GaAs (cubic, 298 K) was studied experimentally, and its static permittivity equals 12.8.

As measured, Bi0.34Pb0.66Sc0.34Ti0.66O3 (tetragonal perovskite, after poling, approximate, 298 K) is found to have a static permittivity of 300.

As measured, LiNbO3 (film, at 1 MHz, polycrystalline, randomly oriented sputtered film on oxidised Si) is found to have a static permittivity of 28.

As measured, LaAlO3 (K33, at 96 GHz, along c) is found to have a static permittivity of 25.2.

As measured, Ca0.85Nd0.1TiO3 (ceramic, at 2.77 GHz) is found to have a static permittivity of 141.

(Pb0.5Ca0.5)0.95La0.05(Fe0.5Nb0.5)O3 (ceramic, microwave frequency) was studied experimentally, and its static permittivity equals 103.4.

As measured, BaZnSi3O8 (ceramic, at microwave frequency) is found to have a static permittivity of 6.6.

GaAs (at 10 GHz) was studied experimentally, and its static permittivity equals 12.9.

LiTaO3 (R3c, congruent composition, constant stress (unclamped), along c) was studied experimentally, and its static permittivity equals 42.

LaAlO3 (at microwave frequencies) was studied experimentally, and its static permittivity equals 25.

As measured, Al2O3 (R-3c, corundum, natural sapphire, along c, 298 K) is found to have a static permittivity of 11.4.

SiO (at 50 kHz) was studied experimentally, and its static permittivity equals 5.